{"formula": "Y3Al5O12 (at 589 nm, garnet, Cr-doped, Czochralski grown)", "source": "experimental", "refractive index": 1.833}
{"formula": "(NH4)3H(SO4)2 (at 589 nm, letovicite, triclinic, least principal value)", "source": "experimental", "refractive index": 1.501}
{"formula": "KNd(SO4)2(H2O)2 (at 589 nm, least principal value)", "source": "experimental", "refractive index": 1.545}
{"formula": "Fe3(OH)3(PO4)2(H2O)5 (at 589 nm, greatest principal value)", "source": "experimental", "refractive index": 1.747}
{"formula": "Al2O3 (R-3c, at 2000 nm, sapphire, in the basal plane)", "source": "experimental", "refractive index": 1.73}
{"formula": "Al2(PO4)(OH)F2(H2O)7 (Fddd, at 589 nm, fluellite, middle principal value)", "source": "experimental", "refractive index": 1.49}
{"formula": "AgCl (at 589 nm, cerargyrite)", "source": "experimental", "refractive index": 2.1}
{"formula": "ZnS (polycrystal, at 1000 nm, Irtran 2, 293 K)", "source": "experimental", "refractive index": 2.2907}
{"formula": "Fe2Mg5Si8O22(OH)2 (C2/m, at 589 nm, cummingtonite, least principal value)", "source": "experimental", "refractive index": 1.643}
{"formula": "Na0.38Ca0.612K0.008Al1.612Si2.388O8 (at 589 nm, labradorite, natural, least principal value)", "source": "experimental", "refractive index": 1.56}
{"formula": "AlF3 (film, at 700 nm)", "source": "experimental", "refractive index": 1.383}
{"formula": "SrCO3 (Pnma, at 589 nm, strontianite, least principal value)", "source": "experimental", "refractive index": 1.516}
{"formula": "BeAl2O4 (chrysoberyl, Cr-doped, along b)", "source": "experimental", "refractive index": 1.748}
{"formula": "(NH4)2Cu(SO4)2(H2O)6 (at 589 nm, middle principal value, 298 K)", "source": "experimental", "refractive index": 1.5007}
{"formula": "Cr (at 563.5 nm)", "source": "experimental", "refractive index": 3.18}
{"formula": "Y3Al5O12 (at 1064 nm, doped with 0.6 at.% Nd)", "source": "experimental", "refractive index": 1.823}